{"formula": "TaGe2 (298 K)", "source": "lab-measured", "resistivity [μΩ cm]": 70}
{"formula": "Al (conductivity, 293 K)", "source": "lab-measured", "resistivity [μΩ cm]": 2.9}
{"formula": "SnCu5 (298 K)", "source": "lab-measured", "resistivity [μΩ cm]": 28}
{"formula": "Ni0.947Mn0.053 (273 K)", "source": "lab-measured", "resistivity [μΩ cm]": 18}
{"formula": "Ni82Fe18 (film, 100 Å thick)", "source": "lab-measured", "resistivity [μΩ cm]": 30}
{"formula": "CuCo2S4 (Fd-3m, spinel, p-type metal, 300 K)", "source": "lab-measured", "resistivity [μΩ cm]": 400}
{"formula": "Pb (conductor metal, 293 K)", "source": "lab-measured", "resistivity [μΩ cm]": 21}
{"formula": "Cd (residual resistivity subtracted, 100 K)", "source": "lab-measured", "resistivity [μΩ cm]": 2.3}
{"formula": "Re (P63/mmc, hcp, 2373 K)", "source": "lab-measured", "resistivity [μΩ cm]": 106}
{"formula": "Bi (polycrystal, rhombohedral, 295 K)", "source": "lab-measured", "resistivity [μΩ cm]": 115}
{"formula": "NbN0.80 (77 K)", "source": "lab-measured", "resistivity [μΩ cm]": 47}
{"formula": "NaCu4S4 (conductivity, approximate, 225 K)", "source": "lab-measured", "resistivity [μΩ cm]": 4170}
{"formula": "Cs (electrical conductivity, 273 K)", "source": "lab-measured", "resistivity [μΩ cm]": 18}
{"formula": "Ni (373 K)", "source": "lab-measured", "resistivity [μΩ cm]": 10}
{"formula": "Mn (polycrystal, 700 K)", "source": "lab-measured", "resistivity [μΩ cm]": 152}
{"formula": "VC0.72 (cubic, 298 K)", "source": "lab-measured", "resistivity [μΩ cm]": 146}
{"formula": "Ga (orthorhombic, along b, 273.15 K)", "source": "lab-measured", "resistivity [μΩ cm]": 7.2}
{"formula": "Mg (273 K)", "source": "lab-measured", "resistivity [μΩ cm]": 4.3}
{"formula": "Yb (1000 K)", "source": "lab-measured", "resistivity [μΩ cm]": 54}
{"formula": "Cu0.480Ni0.520 (300 K)", "source": "lab-measured", "resistivity [μΩ cm]": 50}
{"formula": "Rh (293 K)", "source": "lab-measured", "resistivity [μΩ cm]": 4.8}
{"formula": "UN0.70C0.30 (298 K)", "source": "lab-measured", "resistivity [μΩ cm]": 123}
{"formula": "Cu0.7Zn0.3 (electrical conductivity, 70Cu-30Zn brass, 298 K)", "source": "lab-measured", "resistivity [μΩ cm]": 6.2}
{"formula": "Pt0.8Ir0.2 (273.15 K)", "source": "lab-measured", "resistivity [μΩ cm]": 31}
{"formula": "UAsTe (UGeTe type, in the basal plane, 300 K)", "source": "lab-measured", "resistivity [μΩ cm]": 270}
{"formula": "W (printed as conductivity, 293 K)", "source": "lab-measured", "resistivity [μΩ cm]": 5.5}
{"formula": "Ag (conductivity, low frequency, 298 K)", "source": "lab-measured", "resistivity [μΩ cm]": 1.6}
{"formula": "Mo (1800 K)", "source": "lab-measured", "resistivity [μΩ cm]": 47}
{"formula": "Pr", "source": "lab-measured", "resistivity [μΩ cm]": 68}
{"formula": "Al0.989Mg0.011 (alloy, composition converted from wt%, 300 K)", "source": "lab-measured", "resistivity [μΩ cm]": 3.3}
{"formula": "K (solid at melting point, 336.8 K)", "source": "lab-measured", "resistivity [μΩ cm]": 8.3}
{"formula": "Au (293 K)", "source": "lab-measured", "resistivity [μΩ cm]": 2.3}